Experimental results

Dy (along easy axis) was studied experimentally, and its saturation moment per atom equals 10.2 μB.